composition & method & isomer shift [mm/s] \\
\hline
NaMg1.6Fe1.4Al6(BO3)3Si6O18(OH)4 (R3m, tourmaline (dravite-schorl), against Fe metal; intervalence charge transfer doublet, 31.5% area, for Fe, 298 K) & experiment & 1.047 \\
DyCr4Al8 (relative to GdF3 source, 25.6 keV gamma-ray, for Dy, 4.1 K) & experiment & 1.3 \\
(NH4)3SbCl6 (relative to SnO2 (or CaSnO3) source, source also at 80 K, for Sb, 80 K) & experiment & -17.2 \\
TeO3 (α, vs 125I/Cu source, for Te, 80 K) & experiment & -1.07 \\
Fe3(PO4)O3 (Fe(III)b site, relative to α-iron, for Fe, 4.2 K) & experiment & 0.333 \\
FeC0.082 (Fm-3m, austenite, vs alpha-Fe at room temperature; Fe with one nearest C (random-model fit), for Fe) & experiment & 0 \\
Kr (solid, against 83RbCl source, for Kr, 4.2 K) & experiment & -0.032 \\
FeNb0.4W0.6O4 (intermediate-valence Fe doublet, relative to Rh matrix, for Fe, 77 K) & experiment & 1 \\
BaFe12O19 (hexaferrite, 4f1 site, relative to alpha-Fe, for Fe, 80 K) & experiment & 0.36 \\
Te(OH)6 (against 125I/Cu, for Te, 80 K) & experiment & -0.98 \\
Y (dilute Au impurity in host (197Pt-doped), relative to Au metal, for Au, 4.2 K) & experiment & 7.6 \\
SnCl2 (relative to SnO2, for Sn) & experiment & 4.08 \\
V2O3.02 (polycrystal, relative to iron metal, 57Fe-doped sample, for Fe, 4.2 K) & experiment & 0.63 \\
Fe2(SO4)3 (monoclinic, relative to α-iron foil, Fe(2) site, for Fe, 27.9 K) & experiment & 0.6 \\
FeSiO3 (P21/c, powder, clinoferrosilite, M1 site, Fe2+, relative to alpha-Fe, in diamond anvil cell at zero pressure, for Fe, 298 K) & experiment & 1.177 \\
Fe0.4Si0.3Mn0.3 (powder, average over hyperfine field distribution, relative to alpha-Fe at room temperature, for Fe, 298 K) & experiment & 0.19 \\
CsI (127I 57.6 keV, against CuI, for I) & experiment & 0 \\
Eu2CuO4 (I4/mmm, ceramic, T', relative to EuF3; sintered 1000 C, argon annealed 875 C, for Eu, 298 K) & experiment & 0.819 \\
SnCl4 (relative to SnO2, liquid nitrogen temperature, for Sn) & experiment & 0.85 \\
Pr2Fe17 (18f site, relative to room-temperature alpha-Fe, for Fe, 85 K) & experiment & 0.065 \\
Au (dilute 57Co(57Fe) impurity in the bulk lattice; shift of K4Fe(CN)6 absorber relative to this source matrix, for Fe) & experiment & -0.69 \\
Gd1.1Fe4B4 (relative to alpha-Fe, minority phase in multiphase sample, for Fe, 300 K) & experiment & 0.06 \\
Be3Al2Si6O18 (P6/mcc, powder, beryl (emerald), against alpha-Fe; dilute Fe2+ impurity at Al site, natural Bahia emerald, for Fe, 298 K) & experiment & 1.11 \\
Rb3Fe(CN)6(H2O)2 (against sodium nitroprusside, for Fe) & experiment & 0.24 \\